Measured properties

YBa2Cu3O7 (film, onset, 300 nm c-axis film on YSZ-buffered Si) by measurement -> superconducting temperature 92 K
Pd0.05Ru0.05Zr0.9 (approximate value) by measurement -> superconducting temperature 9 K
Ba2Ca4Cu5O12 (0245, highest reported, optimized doping, nominal formula) by measurement -> superconducting temperature 90 K
Sm1.2Mo6Se8 (Chevrel) by measurement -> superconducting temperature 6.8 K
U6Ni by measurement -> superconducting temperature 0.33 K
Sn (film, stanene, trilayer, MBE-grown on PbTe) by measurement -> superconducting temperature 1.1 K
YBa2Cu3O7 (upper of two closely spaced transitions, zero field) by measurement -> superconducting temperature 90.83 K
Zr by measurement -> superconducting temperature 0.63 K
Ti0.15Zr0.50Nb0.35 (as-cast) by measurement -> superconducting temperature 8.6 K
HgBa2CuO4 (Hg-1201, tetragonal) by measurement -> superconducting temperature 94 K
Bi2Sr2CaCu2O8 (I4/mmm, nominal oxygen content) by measurement -> superconducting temperature 92 K
Ba2Ca3Cu4O8CO3 (film, zero resistance, PLD film) by measurement -> superconducting temperature 75 K